Measured properties

formula	magnetic order (lab-measured)
ErCo4B4	antiferromagnetic
PbFe0.5Nb0.5O3 (R3, polycrystal, rhombohedral perovskite, G-type, 4.2 K)	antiferromagnetic
Ba2FeUO6 (Fm-3m)	ferrimagnetic
FeB (orthorhombic)	ferromagnetic
UOSe (P4/nmm, PbFCl type)	antiferromagnetic
La2CuO4 (collinear, four sublattices, weak ferromagnetic canting)	antiferromagnetic
PbMn0.5Nb0.5O3 (perovskite, below 11 K, with weak uncompensated ferromagnetism)	antiferromagnetic
SmCoSi2 (Cmcm, CeNiSi2 type)	antiferromagnetic
Sc3In (itinerant, at low temperatures)	ferromagnetic
Na3Fe5O9 (C2/c)	antiferromagnetic
BiMnO3 (perovskite, prepared at 40 kbar and 700 C)	ferromagnetic
HoMnO3 (orthorhombic perovskite, E-type)	antiferromagnetic
Fe2SiO4 (fayalite, canted antiferromagnet)	antiferromagnetic
Pd2MnSb (Fm-3m, L2_1, appeared only weakly ferromagnetic)	ferromagnetic
Er6Mn23	ferrimagnetic
Sr2CoOsO6 (double perovskite)	antiferromagnetic
CrTe (P63/mmc, NiAs type)	ferromagnetic
CeSi1.83 (tetragonal)	ferromagnetic
LaMnO3.12 (perovskite, oxygen-rich)	ferromagnetic
TlBa2YCu2O7	antiferromagnetic
Y2AlCrO6 (double perovskite)	antiferromagnetic
NdMg3 (second-type AF)	antiferromagnetic
Fe3NiN (perovskite)	ferromagnetic
Co2NbGa	ferromagnetic
Ni2MnSb	ferromagnetic
MnS2 (type III fcc order)	antiferromagnetic
CeCu2Si2 (I4/mmm, ThCr2Si2 type, incommensurate spin-density wave; S-type crystals are superconducting and paramagnetic instead)	antiferromagnetic
Co80Fe20 (film)	ferromagnetic
FeBO3 (R-3c, calcite, easy-plane, with weak ferromagnetism)	antiferromagnetic
CeIn3	antiferromagnetic
CaMnO3 (spin-canted)	antiferromagnetic
La0.38Eu0.29Ca0.33MnO3	antiferromagnetic